DyBe13 (above 9 K, for Dy) | measured | effective paramagnetic moment 10 μB
NaTiS2 (R-3m, α-NaFeO2 type, for Ti, 293 K) | measured | effective paramagnetic moment 0.8 μB
Cr(NH3)6Br2 (for Cr, 90 K) | measured | effective paramagnetic moment 4.9 μB
UAl3 (Pm-3m, AuCu3 type, for U) | measured | effective paramagnetic moment 3.4 μB
KFe(SO4)2(H2O)12 (for Fe, 300 K) | measured | effective paramagnetic moment 5.9 μB
ZnCr2O4 (spinel, for Cr) | measured | effective paramagnetic moment 3.7 μB
Er0.7Pr0.3 (polycrystal, averaged over Er and Pr atoms) | measured | effective paramagnetic moment 8.2 μB
CsMnBr3 (P63/mmc, for Mn) | measured | effective paramagnetic moment 6.4 μB
VI2 (black, for V, 295 K) | measured | effective paramagnetic moment 3.3 μB
La0.5U0.5O2 (temperature-dependent moment, no linear susceptibility region, for U, 298 K) | measured | effective paramagnetic moment 1.4 μB
Gd (α, paramagnetic state, for Gd, 298 K) | measured | effective paramagnetic moment 8 μB
TmBa2Cu3O7 (for Tm) | measured | effective paramagnetic moment 8.1 μB
HoAlO3 (powder, Curie-Weiss fit above 650 K, for Ho) | measured | effective paramagnetic moment 12 μB
Y3Ni13B2 (mean over Ni sites, for Ni) | measured | effective paramagnetic moment 0.71 μB
C8OsF6 (graphite intercalation compound, approximate composition, Curie-Weiss fit, for Os) | measured | effective paramagnetic moment 3.5 μB
EuCd2Sb2 (P-3m1, CaAl2Si2 type, for Eu) | measured | effective paramagnetic moment 7.8 μB
Eu3O4 (Pnma, CaFe2O4 type, average over Eu2+ and Eu3+, for Eu) | measured | effective paramagnetic moment 5.3 μB
NiSO4 (for Ni) | measured | effective paramagnetic moment 3.4 μB
KO2 (α, tetragonal, per O2- superoxide ion, for O) | measured | effective paramagnetic moment 2.1 μB
CsCr0.96Al0.04F4 (P-62m, polycrystal, Curie-Weiss fit above 250 K, for Cr) | measured | effective paramagnetic moment 4 μB
CeCoGe3 (I4mm, BaNiSn3 type, for Ce) | measured | effective paramagnetic moment 2.5 μB
GdRhSi3 (for Gd) | measured | effective paramagnetic moment 8 μB
Mn(F2PS2)2 (for Mn, 90 to 300 K) | measured | effective paramagnetic moment 6 μB
KCs2CuF6 (approximate, for Cu) | measured | effective paramagnetic moment 2.6 μB